When BiCuSeO (P4/nmm, ZrCuSiAs type, indirect, approximate) is measured, the band gap is 0.8 eV.